Measured properties

HfO2 (Pbca, orthorhombic o1, to orthorhombic o2 (Pnma), approximate, 298 K) by measurement -> transition pressure 14 GPa